{"formula": "Co0.65Ni0.35 (nominal composition, 298 K)", "source": "experimental", "magnetic anisotropy constant [MJ/m³]": -0.026}
{"formula": "Fe0.763Si0.237 (K1, 298 K)", "source": "experimental", "magnetic anisotropy constant [MJ/m³]": 0.006}